Laboratory data

Researchers measured SrS2O6(H2O)4 (at 589 nm, along c) and found that its refractive index is 1.5262.
When H2O (at 7000 nm, ice, 180 K) is measured, the refractive index is 1.23.